Reported measurements

composition	band gap (experimental) [eV]
SnO2 (approximate)	3.7
Cs2BiAgBr6 (double perovskite)	1.9
Bi0.805Sb0.195 (thermal gap, low temperature, resistance vs temperature)	0.01
NaSn0.5Mn0.5S2 (trigonal)	0.7
GaAs (ZnS type, 298 K)	1.35
ZnO (P63mc, wurtzite, direct, 298 K)	3.34
InSb (direct)	0.16
CdTe (film, 2 K)	1.59
ZnS (bulk)	3.54
LiNdTa2O7 (powder)	4.49
CuIn(Se0.32S0.68)2 (p-type)	1.39
GaN (bulk)	3.39
In0.11Ga0.89N (film, band-edge emission peak, Zn-doped, composition from X-ray diffraction with Vegard's law, photoluminescence, 298 K)	3.12
CuGaSe2 (chalcopyrite)	1.71
LiTaO3 (R3c)	4.7
RbPbPSe4	2.07
Mg2Sn (indirect, 0 K)	0.33
CsI (Pm-3m, CsCl type, mostly low-temperature values)	6.1
Bi2Te3 (trigonal, indirect)	0.16
AlAs (at 0 or 4 K, 4 K)	2.2
SrTiO3 (n-type electrode)	3.4
CdIn2Se4 (α, indirect, photoconductivity, 83 K)	1.61
CsBiS2 (β, CsSbS2 type)	1.43
NiO (film, sol-gel film sintered at 700 °C)	3.47
ZnO (300 K)	3.37
Cs4CuSb2Cl12 (vacancy-ordered perovskite, direct)	1.02
GaP (F-43m, zincblende, 300 K)	2.27
CdS (α, 300 K)	2.42
WS2 (layer-type)	1.35
InSb (direct, Gamma8 to Gamma6)	0.24
Sr2Nb2O7 (layered perovskite)	3.9
WO3 (amorphous, film, anodic oxide)	3.1